Task: give the experimental result for Mn3O4 (β).
Answer: melting point 1863 K

Task: give the experimental result for As2O3 (β).
Answer: melting point 586 K

Q: What melting point has been measured for HgSe (F-43m, zinc blende)?
A: 1072 K.

Q: What melting point has been measured for Al0.3CoCrFeNi (fcc, as-cast)?
A: 1655 K.

Task: give the experimental result for Xe (fcc).
Answer: melting point 161.7 K

Q: What melting point has been measured for TiFe2?
A: 1700 K.

Task: give the experimental result for MnCl2 (CdCl2 type).
Answer: melting point 923 K

Q: What melting point has been measured for Ca (Im-3m, β, bcc)?
A: 1112.7 K.

Q: What melting point has been measured for Ga2S3 (β)?
A: 1360 K.

Q: What melting point has been measured for PbS?
A: 1400 K.

Q: What melting point has been measured for AlSb (F-43m, zincblende)?
A: 1327 K.

Task: give the experimental result for Al2O3 (alpha (corundum)).
Answer: melting point 2324 K

Q: What melting point has been measured for InP (F-43m, sphalerite, congruent)?
A: 1331 K.

Q: What melting point has been measured for ThC?
A: 2772 K.

Task: give the experimental result for SnO2 (P42/mnm, rutile).
Answer: melting point 2073 K

Q: What melting point has been measured for NiCl2 (at 2.5 atm)?
A: 1304 K.